Table 8. Bandgap of some solids
Material	$E_g$ (eV)
Ce2S3	2.0
Bi2S3	1.3
SrS	4.1
ZnS2	2.7